[measured] InSb (I, 470 to 525 K): linear thermal expansion coefficient = 5.5 10⁻⁶/K
[measured] Zn (cast): linear thermal expansion coefficient = 29.75 10⁻⁶/K